| formula | Néel temperature [K], experimental |
|---|---|
| CeRh2Si2 (ambient pressure) | 39 |
| MnCl2 (upper of two magnetic transitions, zero field, to partly disordered phase) | 2 |
| Ba2CoGe2O7 (weak in-plane ferromagnetic component) | 6.7 |
| UN1.73 (α-U2N3+x) | 33 |
| KFe1.5Se2 (122 phase, rhombus iron vacancy order) | 280 |
| NH4NiCl3 (P63/mmc) | 9 |
| CuSO4 | 35 |
| Sr2NiWO6 (bulk material) | 53 |
| NaNiF3 (orthorhombic perovskite) | 149 |
| Ho5Co6Sn18 (I41/acd, Tb5Rh6Sn18 type, antiferromagnetic-like transition below ferromagnetic transition at 127 K) | 7.6 |
| LaMnO3 (Pnma, orthorhombic perovskite, approximate) | 150 |
| EuPt2Ge2 | 12 |
| CoBr2 (P-3m1, CdI2 type) | 19 |
| La2CuO4 (maximum over oxygen content, assumed stoichiometric) | 300 |
| TbFeO3 (perovskite, Fe sublattice ordering, slightly canted) | 653 |
| KMn0.99Fe0.01F4 (canted antiferromagnet) | 5.5 |